Laboratory data

As measured, Zn is found to have a melting point of 694 K.